Measurements on Al6Si2O13 (ceramic, mullite, grain-growth annealed (M-75), load 5.88 N) yield a Knoop hardness of 10 GPa.